Laboratory data

Measurements on Ca2Al(OH)6(HBO3)0.5(H2O)3.1 (R-3c, borate AFm) yield a unit cell of a = 5.78 Å, c = 49.55 Å.
Measurements on Ti0.45Cr0.55N (Fm-3m, film, NaCl type, vacuum-arc coating, 3.0 GPa compressive residual stress) yield a unit cell of a = 4.19 Å.
By experiment, one obtains for Pb0.95La0.05Zr0.54Ti0.46O3 (ceramic, tetragonal perovskite, undoped) a unit cell of a = 4.09 Å, c = 4.16 Å.
Measurements on Al2O3 (ι, orthorhombic) yield a unit cell of a = 7.73 Å.
By experiment, one obtains for K3B6O10Cl (R3m) a unit cell of a = 10.06 Å, c = 8.84 Å.
Measurements on Cd0.3Fe1.7SnS4 (Fd-3m, spinel) yield a unit cell of a = 10.42 Å.
Measurements on SrSn0.9Fe0.1O3 (powder, GdFeO3-type perovskite, oxygen-deficient) yield a unit cell of a = 5.7 Å, b = 5.69 Å, c = 8.05 Å.
By experiment, one obtains for MoB2 (hexagonal) a unit cell of a = 3.04 Å, c = 3.07 Å.